By experiment, one obtains for Ce (Im-3m, δ, bcc) a unit cell of a = 4.11 Å.
Measurements on EuCu2.5Ge1.5 (I4/mmm, CeAl2Ga2 type) yield a unit cell of a = 4.187 Å, c = 10.116 Å.
Measurements on Cs0.4Zn0.4Cu1.6F6 (hexagonal tungsten bronze) yield a unit cell of a = 7.249 Å, c = 7.449 Å.
By experiment, one obtains for ThS2 (powder, PbCl2 type) a unit cell of b = 7.275 Å.
By experiment, one obtains for Cr3Ga4 (Fe3Ga4 type, monoclinic) a unit cell of a = 10.135 Å, b = 7.845 Å, c = 7.986 Å.
By experiment, one obtains for Pb3Mn3TeP2O14 (trigonal) a unit cell of a = 8.465 Å.
Measurements on Sr8N5 (monoclinic) yield a unit cell of a = 7.19 Å, b = 3.85 Å, c = 6.65 Å.
Measurements on Ti4Cu2O (Fd-3m, E9_3) yield a unit cell of a = 11.47 Å.
By experiment, one obtains for NbSn2 (CuMg2 type, orthorhombic) a unit cell of c = 19.126 Å.
Measurements on (UO2)(HSeO3)2(H2O) (A2/a setting) yield a unit cell of a = 6.354 Å, b = 12.578 Å, c = 9.972 Å.
By experiment, one obtains for PbCrO4 (crocoite) a unit cell of a = 7.11 Å, b = 7.41 Å, c = 6.77 Å.
By experiment, one obtains for YVO4 (I41/amd, ZrSiO4 type) a unit cell of a = 7.13 Å.
Measurements on Ti0.313Fe0.687 (P63/mmc, C14 (MgZn2 type), 298 K) yield a unit cell of a = 4.785 Å, c = 7.816 Å.
By experiment, one obtains for NiAs0.9Sb0.1 (P63/mmc, B8) a unit cell of a = 3.63 Å, c = 5.05 Å.
Measurements on Nd1.845Ce0.155CuO4 (I4/mmm, T'-type) yield a unit cell of a = 3.947 Å, c = 12.078 Å.
By experiment, one obtains for ErCl3 (AlCl3 type) a unit cell of a = 6.813 Å, b = 11.804 Å, c = 6.398 Å.
Measurements on CrSb2 (loellingite) yield a unit cell of c = 3.275 Å.
Measurements on GeI2 (P63mc, Cd(OH)Cl type (C27)) yield a unit cell of c = 13.33 Å.
By experiment, one obtains for BaHo2S4 (CaFe2O4 type) a unit cell of a = 12.07 Å, b = 14.47 Å, c = 4.02 Å.
Measurements on NaTl (cF16) yield a unit cell of a = 7.49 Å.
Measurements on MgC2 (tetragonal) yield a unit cell of a = 5.55 Å, c = 5.03 Å.
By experiment, one obtains for YBa2Cu2.82Ga0.18O6.94 (tetragonal 1-2-3) a unit cell of a = 3.864 Å, c = 11.67 Å.
Measurements on Dy (α′ (orthorhombic), low-temperature phase, stable below 86 K) yield a unit cell of a = 3.595 Å, b = 6.184 Å, c = 5.678 Å.
Measurements on FeZn7 (P63/mcm, δ1k) yield a unit cell of c = 57.222 Å.
By experiment, one obtains for NiSc (Pm-3m, CsCl type) a unit cell of a = 3.171 Å.
By experiment, one obtains for ZrB2 (hexagonal) a unit cell of a = 3.17 Å, c = 3.53 Å.
Measurements on HgBr2 (HgBr2 type) yield a unit cell of a = 4.62 Å, b = 6.8 Å, c = 12.44 Å.
By experiment, one obtains for La4MgNi19 (polycrystal, 2H, coexists with 3R polytype) a unit cell of a = 5.034 Å, c = 32.229 Å.
By experiment, one obtains for LiFeSO4F (triplite) a unit cell of a = 13.024 Å, b = 6.396 Å, c = 9.834 Å.
By experiment, one obtains for (Pb0.65Cu0.35)Sr2(Y0.7Ca0.3)Cu2O7.10 (ceramic, 1212, as-sintered, approximate, nearly independent of Ca content) a unit cell of a = 3.818 Å.
Measurements on Cu2Mg (cubic fcc) yield a unit cell of a = 7.066 Å.
By experiment, one obtains for YbPO4 (I41/amd, xenotime) a unit cell of a = 6.809 Å, c = 5.964 Å.